- Co (P63/mmc, hcp): Vickers hardness (experimental) 230 kgf/mm²
- TiC (film, hard coating, load 0.05 kgf, mean of reported values): Vickers hardness (experimental) 3100 kgf/mm²
- Cu (annealed bulk metal, 298 K): Vickers hardness (experimental) 51 kgf/mm²
- Ta (polycrystal, bulk metallurgical metal): Vickers hardness (experimental) 87 kgf/mm²
- PbTe (altaite, natural mineral, mean): Vickers hardness (experimental) 51 kgf/mm²
- Pu (polycrystal, cast, 99.5% purity): Vickers hardness (experimental) 270 kgf/mm²
- ZrC (fcc): Vickers hardness (experimental) 2840 kgf/mm²
- TaC (Fm-3m, NaCl type, load 0.2 kgf): Vickers hardness (experimental) 1790 kgf/mm²